How wide is the band gap in tantalum trisulfide (TaS3)? It's approximately 0.14 eV. Barium metatantalate has a 4.1 eV band gap. The band gap of TaV2 is 0 eV, as it is metallic. What is the band gap of Ta3Pb? It has none, as it is a metal. Hg3TaF6 is metallic, so its band gap is 0 eV. For BTa2, the band gap is zero.